Experimental results

compound	refractive index (lab-measured)
NaCa2Mg4AlSi6Al2O22(OH)2 (at 589 nm, hastingsite, greatest principal value)	1.64
K2Pt(NO2)3Br3 (isomer with all NO2 trans to Br, least principal value)	1.816
Si (at 248 nm)	1.73
CsGa(SO4)2(H2O)12 (Pa-3, at 589 nm, alum (H4_13))	1.4649
Ba(UO2)2(PO4)2(H2O)6 (at 589 nm, middle principal value)	1.607
LuF3 (at 589 nm, middle principal value)	1.569
Pt(NH3)2(NO2)2Cl2 (isomer with NH3 trans to Cl, least principal value)	1.682
SiO2 (at 718.9 nm, quartz, absolute index (relative to vacuum), along c, 228 K)	1.5499